Measured properties

- MoNi4 (tI10): unit cell (experimental) a = 5.72 Å
- Sc2Fe3Si (P63/mmc, Mg2Cu3Si type): unit cell (experimental) a = 4.96 Å, c = 8.08 Å
- CaNaBeSi2O6F (leucophanite): unit cell (experimental) a = 7.4 Å, b = 7.41 Å, c = 9.99 Å
- NaTaO3 (powder, orthorhombic perovskite, Cmcm, minority phase in two-phase sample): unit cell (experimental) a = 7.79 Å, b = 7.79 Å, c = 7.79 Å